Experiments find that Mg2Ge (Fm-3m, antifluorite, indirect, 298 K) has a band gap of 0.54 eV.

Experiment gives Cu3AsS4 (enargite) a band gap of 1.28 eV.

Experiment gives Sn (Fd-3m, α, 4 K) a band gap of 0.0 eV.

Experiment gives SiC (3C, 298 K) a band gap of 2.3 eV.

Experiment gives GeS (298 K) a band gap of 1.77 eV.

Experiment gives Na2ZnGe2S6 (monoclinic) a band gap of 3.25 eV.

Experiments find that SiC (α, 300 K) has a band gap of 3.0 eV.

Experiments find that OsSi (direct) has a band gap of 0.34 eV.